Bi2Te3
Band gap: 0.15 eV

CsBi2
Band gap: 0 eV